Values from experiment

According to lab measurements, SiC (P63mc, 4H, very high purity, lightly n-type) has a thermal conductivity of 4.9 W/(cm K).

According to lab measurements, SiC (F-43m, cubic (β), along parallel to (111), 473 K) has a thermal conductivity of 0.226 W/(cm K).

In the laboratory, H2O (ordinary hexagonal ice, 273 K) shows a thermal conductivity of 0.021 W/(cm K).

In the laboratory, AlAs (F-43m, zincblende) shows a thermal conductivity of 0.8 W/(cm K).

In the laboratory, GaN (P63mc, wurtzite, 300 K) shows a thermal conductivity of 2.25 W/(cm K).

In the laboratory, Au (high-purity, 100 K) shows a thermal conductivity of 3.27 W/(cm K).

According to lab measurements, Gd3Sc2Ga3O12 (Nd,Cr-codoped laser crystal) has a thermal conductivity of 0.06 W/(cm K).

In the laboratory, SiC (hexagonal) shows a thermal conductivity of 0.85 W/(cm K).